Experimental results

composition	magnetic order (lab-measured)
Au4Cr (atomically ordered by heat treatment)	antiferromagnetic
La2CuO4 (undoped, insulating)	antiferromagnetic
Ni2Mo3N (P4132, Al2Mo3C type (filled β-Mn), at low temperatures)	antiferromagnetic
Fe3(PO3OH)4(H2O)4	antiferromagnetic
Tb(BrO3)3(H2O)9	ferromagnetic
CrSBr (Pmmn, FeOCl type)	antiferromagnetic
CoO (cubic (fcc))	antiferromagnetic
DyPdSn	antiferromagnetic
Nd (low temperature)	antiferromagnetic
MnSO4 (powder, α, conical spiral structure, 4.2 K)	antiferromagnetic
TmFe4B (P6/mmm, polycrystal, CeCo4B type)	ferrimagnetic
CuCr2Te3I (Fd-3m, spinel)	ferromagnetic
CoCO3 (canted, weak ferromagnet)	antiferromagnetic
K2FeCl5(H2O) (Pnma, erythrosiderite type, orthorhombic Pnma)	antiferromagnetic
Cr2Te3 (NiAs type (B8) with vacant Cr sites)	ferromagnetic
YbMo6S8 (Chevrel phase, order of the Yb3+ ions, mixed Yb2+/Yb3+ compound)	antiferromagnetic
FeCl3 (trigonal)	antiferromagnetic
NpAl2 (Laves)	ferromagnetic
SmPt2Si2 (zero field, below 5.1 K, Sm moments partially disordered)	antiferromagnetic
NdNi2Fe2B	ferromagnetic
NdMnO3 (orthorhombic)	antiferromagnetic
MnSb2O6 (metastable, incommensurate)	antiferromagnetic
KMnF3 (canted below 81 K)	antiferromagnetic
PrBa2Cu3O7 (orthorhombic Cu-1212C type, Pr sublattice, for Pr)	antiferromagnetic
BiFeO3 (bulk, at room temperature)	antiferromagnetic
GdMn6Al6 (I4/mmm, ThMn12 type, rare-earth moments)	antiferromagnetic
Ga0.937Mn0.063N (P63mc, film, wurtzite)	ferromagnetic
FeO (wüstite)	antiferromagnetic
PrBa2Cu4O8 (powder, 3-D Pr ordering)	antiferromagnetic
ZrZn2 (itinerant, at low temperatures)	ferromagnetic
CeNi0.85Pt0.15 (Cmcm, CrB type)	ferromagnetic
HoAl (non-collinear structure)	ferromagnetic